Reported measurements

Ca2SiO4 (at 589 nm, α, greatest principal value) by measurement -> refractive index 1.737
Mg6Al2(OH)16CO3(H2O)4 (manasseite, single tabulated value) by measurement -> refractive index 1.524